Experimental results

By experiment, one obtains for Y3Al5O12 (Ia-3d, garnet) a Young's modulus of 311 GPa.
By experiment, one obtains for La (α, hexagonal) a Young's modulus of 38 GPa.
By experiment, one obtains for Cu (fcc) a Young's modulus of 130 GPa.
By experiment, one obtains for Ni (polycrystal, electroformed, 99.8% pure) a Young's modulus of 193 GPa.